Reported measurements

- ThSi2 (tetragonal, 298 K): density (measured) 7.9 g/cm³
- Na3PO4(H2O)12 (printed as relative density, 293 K): density (measured) 1.62 g/cm³
- SnSe: density (measured) 6.13 g/cm³
- CoSi2 (Fm-3m, cubic): density (measured) 4.954 g/cm³
- Ag0.25Pb3.5Sb0.25Te4 (cubic, calculated from X-ray cell): density (measured) 8.037 g/cm³
- Hf (P63/mmc, hcp, 293 K): density (measured) 13.36 g/cm³
- (RbNO3)2Nd(NO3)3(H2O)4: density (measured) 2.56 g/cm³
- KAg(CN)2 (P-31c): density (measured) 2.36 g/cm³
- TiB2 (theoretical (fully dense) density): density (measured) 4.52 g/cm³
- Rb2Se (cubic, 298 K): density (measured) 3.22 g/cm³
- TmBe13: density (measured) 3.589 g/cm³
- Tb: density (measured) 8.209 g/cm³
- Mg2SiO4 (forsterite): density (measured) 3.222 g/cm³
- Sc2O3 (Ia-3, Mn2O3 type, 298 K): density (measured) 3.864 g/cm³
- NH4HSO4 (orthorhombic): density (measured) 1.78 g/cm³
- CdEr2S4 (Fd-3m, spinel, directly measured density): density (measured) 5.41 g/cm³
- NaHCa2Si3O9 (P-1, pectolite): density (measured) 2.9 g/cm³
- MoF6 (cubic, 278 K): density (measured) 2.88 g/cm³
- CrK(SO4)2(H2O)12 (alum): density (measured) 1.8 g/cm³
- Na2Ti2O5 (orthorhombic): density (measured) 3.42 g/cm³
- EuCl3 (P63/m, hexagonal): density (measured) 4.4 g/cm³
- Sm (one of several solid forms): density (measured) 7.54 g/cm³
- Zr7O9F10 (Pbam, X-ray density): density (measured) 4.59 g/cm³
- HgBr2 (orthorhombic): density (measured) 6.11 g/cm³
- NiI2 (hexagonal): density (measured) 5.834 g/cm³
- Nd9.5Sn1.8S16 (cubic, from X-ray cell): density (measured) 5.55 g/cm³
- AgCrSnS4 (polycrystal, cubic, X-ray density from lattice parameter): density (measured) 4.752 g/cm³
- CuInTe2 (I-42d, chalcopyrite): density (measured) 6.1 g/cm³
- C (film, approximate, ion-beam deposited from 150 eV C-, 298 K): density (measured) 3.2 g/cm³
- MnTiO3 (pyrophanite, specific gravity of mineral): density (measured) 4.54 g/cm³
- ThSiO4 (thorite): density (measured) 6.668 g/cm³
- K2S3O6 (Pnma, K5_1 type): density (measured) 2.32 g/cm³